La(OH)SO4 (P21/c, powder, direct-gap extrapolation, UV-vis absorption) | lab-measured | optical gap 5.18 eV
WO3 (amorphous, film, as-deposited CVD film, porous, spectroscopic ellipsometry) | lab-measured | optical gap 3.11 eV
SrTiO3 (undoped) | lab-measured | optical gap 3.2 eV
ZnO (film, spray pyrolysis film) | lab-measured | optical gap 3.2 eV
Sr3Sc2O5Cu2S2 (polycrystal, direct, bulk sample) | lab-measured | optical gap 3.1 eV
GaAs0.40P0.58N0.02 (film, nominal composition, annealed, on GaP(001), reflection/transmission absorption edge) | lab-measured | optical gap 1.4 eV
ZnO (n-type doped, Burstein-Moss shifted) | lab-measured | optical gap 3.7 eV
Ce2SnSe5 | lab-measured | optical gap 1.52 eV
SnO2 (tetragonal, approximate diffuse absorption edge, light polarized parallel to c, optical absorption, along c) | lab-measured | optical gap 3.95 eV
Ge20Sn10Se64Sb6 (amorphous, film, Tauc plot) | lab-measured | optical gap 1.49 eV
InP (absorption edge of solar cell absorber, 298 K) | lab-measured | optical gap 1.28 eV
ZnO (film, hexagonal, optical absorption) | lab-measured | optical gap 3.22 eV
TiO2 (Pbca, brookite) | lab-measured | optical gap 3.35 eV
CuInSe2 (tetragonal, direct) | lab-measured | optical gap 1.01 eV
Sb5O7I (Pc, 2MA, optical absorption edge, 298 K) | lab-measured | optical gap 3.3 eV
Zn3In2S6 (powder, hexagonal, Kubelka-Munk, exponent 1/2 plot; nanosheet microspheres, diffuse reflectance) | lab-measured | optical gap 2.73 eV
SrBi2O6 (PbSb2O6 type, diffuse reflectance) | lab-measured | optical gap 1.93 eV
ZnO (film, sputtered on glass, annealed in air, optical transmittance) | lab-measured | optical gap 3.28 eV
Bi3TiNbO9 (film) | lab-measured | optical gap 3.4 eV
GaAs (film, 6.2e+19 carriers per cm³, p-type, heavily C-doped, absorption onset with Burstein-Moss shift, photoluminescence excitation) | lab-measured | optical gap 1.4 eV
WSe2 (film, indirect, electrodeposited polycrystalline film, optical absorption) | lab-measured | optical gap 1.0 eV
HfO2 (film, film over 10 nm thick, Hf layer annealed in oxygen, spectroscopic ellipsometry) | lab-measured | optical gap 5.7 eV
Ce2S3 (film, direct, SILAR film, before gamma irradiation, UV-Vis transmission) | lab-measured | optical gap 1.88 eV
Y3Al5O12 (Ia-3d, garnet, approximate, ultraviolet absorption) | lab-measured | optical gap 6.2 eV